Reported measurements

compound, source, quadrupole splitting [mm/s]
"Fe2Nb3 (η, component in hydrogen-free Nb-Fe alloy, for Fe, 298 K)", lab-measured, 0.21
"Zn2MnCrFe2O8 (for Fe, 295 K)", lab-measured, 0.41